Laboratory data

compound, source, Néel temperature [K]
BaNi2(PO4)2, lab-measured, 23.5